Measured properties

composition	refractive index (measured)
Se (amorphous, at 589 nm, red amorphous)	2.94
Gd(Ag(CN)2)3(H2O)3 (at 589 nm, least principal value)	1.689
Na8SO4Si6Al6O24 (at 589 nm, noselite)	1.486
Y3Al5O12 (at 1060 nm, LPE film on sapphire)	1.818